Task: give the experimental result for BaNd2Ti4O12 (ceramic, at 5 GHz).
Answer: static permittivity 84

Task: give the experimental result for PbSO4 (anglesite, along c).
Answer: static permittivity 27.3

Task: give the experimental result for PbTiO3 (eps33, constant stress, poled).
Answer: static permittivity 203

Q: What static permittivity has been measured for GaN (P63mc, wurtzite)?
A: 10.

Task: give the experimental result for CdTe (300 K).
Answer: static permittivity 10.2

Task: give the experimental result for Li2SO4(H2O) (along polar axis, 298 K).
Answer: static permittivity 8

Q: What static permittivity has been measured for Ba3.9Sm9.4Ti18O54 (ceramic, at microwave frequency, hot-pressed)?
A: 84.

Q: What static permittivity has been measured for BaTiO3 (unclamped, ferroelectric 4mm phase, in the basal plane)?
A: 3700.

Task: give the experimental result for Ba4Nd7.467Bi1.867Ti18O54 (ceramic, at microwave frequencies).
Answer: static permittivity 98.03

Q: What static permittivity has been measured for BN (pyrolytic, textured; microwave substrate value, along c)?
A: 3.4.

Q: What static permittivity has been measured for NaAlSi3O8 (ceramic, albite, microwave frequency)?
A: 5.5.

Q: What static permittivity has been measured for TiO2 (P42/mnm, powder, rutile, powder state)?
A: 114.

Task: give the experimental result for SiO2 (amorphous, at 1 MHz, fused silica, 298 K).
Answer: static permittivity 3.78

Task: give the experimental result for CaCO3 (calcite, 298 K).
Answer: static permittivity 8.3

Task: give the experimental result for LiH (lithium-7 isotope, 298 K).
Answer: static permittivity 12.9

Q: What static permittivity has been measured for SiO2 (amorphous, fused silica, at 60 Hz)?
A: 3.8.

Task: give the experimental result for CaTi0.54Al0.23Ta0.23O3 (ceramic, at 8 GHz).
Answer: static permittivity 46.5

Task: give the experimental result for LiIO3 (point group 6, constant stress, in the basal plane).
Answer: static permittivity 12.5

Task: give the experimental result for Na0.9Bi0.1Mg0.067Nb0.933O3 (ceramic).
Answer: static permittivity 750

Task: give the experimental result for Ca(Li0.2333Nb0.4667Ti0.3)O3 (ceramic, microwave frequency, oxygen-deficient O3-δ).
Answer: static permittivity 45

Task: give the experimental result for BaTiO3 (ceramic, ceramic of density 5500 kg/m3, 293 K).
Answer: static permittivity 1600

Q: What static permittivity has been measured for PbZr0.53Ti0.47O3 (film, 1 kHz-1 MHz, low field)?
A: 1700.

Q: What static permittivity has been measured for Al0.91Sc0.09N (film, at about 2 GHz, c-axis textured film, along c)?
A: 12.37.

Task: give the experimental result for Nd2Ti2O7 (ceramic, at 9.1 GHz).
Answer: static permittivity 36

Q: What static permittivity has been measured for BaB2O4 (β, constant stress, in the basal plane)?
A: 6.7.

Task: give the experimental result for MgTiO3 (ceramic, at 7 GHz).
Answer: static permittivity 17

Q: What static permittivity has been measured for AlN (ceramic, at MHz frequencies)?
A: 8.9.

Task: give the experimental result for Mg3Gd4Al44O75 (ceramic, magnetoplumbite, microwave frequency, nominal composition, minor unknown phase).
Answer: static permittivity 18.3

Q: What static permittivity has been measured for Bi0.5Pb0.5Fe0.5Ti0.5O3 (ceramic, tetragonal perovskite, at 10 kHz, 298 K)?
A: 122.06.

Q: What static permittivity has been measured for K0.455Na0.545NbO3 (orthorhombic, at 10 kHz, pseudocubic direction, along [001], 298 K)?
A: 69.

Task: give the experimental result for Pb(Mg0.2333Nb0.4667Ti0.3)O3 (along a).
Answer: static permittivity 4963

Task: give the experimental result for KCl (sylvite, at 75 cm wavelength).
Answer: static permittivity 4.75